Values from experiment

composition & method & bond length [Å] \\
\hline
Cd (hcp, for Cd-Cd) & experiment & 3 \\
Tl4Pt(CN)4CO3 (P4/mcc, tetragonal, for Pt-C) & experiment & 2 \\
Bi0.34Ca2.66Fe3.67V1.33O12 (Ia-3d, garnet, octahedral Fe site, for Fe-O) & experiment & 2 \\
Ni (P63/mmc, hexagonal closest packed (A3), both near-neighbour distances equal, for Ni-Ni) & experiment & 2.5 \\
CeO (for Ce-O) & experiment & 2.5 \\
KAl3Si3O10(OH)2 (muscovite, mean over octahedral Al-O,OH, for Al-O) & experiment & 2 \\
BiCl3 (short bonds within the molecule, for Bi-Cl) & experiment & 2.5 \\
ThOTe (for Th-O) & experiment & 2.4 \\